Experimental results

As measured, MoSi2 (tetragonal, 293 K) is found to have a resistivity of 20 μΩ cm.
As measured, WSi2 (film, approximate, interconnection film) is found to have a resistivity of 30 μΩ cm.
Ni0.805Fe0.159Mo0.016Cr0.020 (Mo-Cr-Permalloy, converted from wt.%) was studied experimentally, and its resistivity equals 64 μΩ cm.
Zn (hexagonal, 300 K) was studied experimentally, and its resistivity equals 5.99 μΩ cm.
Dy (α (hcp), 298 K) was studied experimentally, and its resistivity equals 92.6 μΩ cm.
As measured, Ta (bcc) is found to have a resistivity of 13.1 μΩ cm.
As measured, WO2 (300 K) is found to have a resistivity of 3000 μΩ cm.
As measured, Fe0.942Si0.058 (pore-free material) is found to have a resistivity of 60 μΩ cm.
As measured, Cu0.081Pd0.919 (5 wt% Cu, 400 K) is found to have a resistivity of 24.54 μΩ cm.
As measured, Fe0.717Al0.283 (16 wt% Al, Alperm) is found to have a resistivity of 140 μΩ cm.
Pt (99.999% pure, annealed, residual resistivity ratio 5000, 1100 K) was studied experimentally, and its resistivity equals 38.13 μΩ cm.
As measured, TaB (Cmcm, CrB type, approximate value) is found to have a resistivity of 100 μΩ cm.